Experimental results

[measured] KH2AsO4 (constant strain (clamped), in the basal plane): static permittivity = 53
[measured] Ba0.4Na0.2NbO3 (mm2, constant stress, along a): static permittivity = 232
[measured] LaAlO3: static permittivity = 21.9
[measured] BaTiO3 (tetragonal perovskite, unclamped, in the basal plane): static permittivity = 3000
[measured] Mg3CoNb2O9 (ceramic, microwave frequency): static permittivity = 12.3
[measured] Bi0.5Na0.5TiO3 (ceramic, 298 K): static permittivity = 240
[measured] Ba1.85Sm4.1Ti9O26 (ceramic, microwave frequency): static permittivity = 76.1
[measured] CaSO4 (anhydrite): static permittivity = 6.3
[measured] CdTe (zincblende): static permittivity = 9.4
[measured] La0.75Mg0.5Ta0.25W0.25O3 (ceramic, at microwave frequency): static permittivity = 24
[measured] CdS (P63mc, wurtzite): static permittivity = 8.53
[measured] CdS (component for longitudinal acoustic mode, 300 K): static permittivity = 9.53